{"formula": "GeO2 (film, full width at half maximum, approximate, defect shoulders excluded)", "source": "experimental", "valence band width [eV]": 9}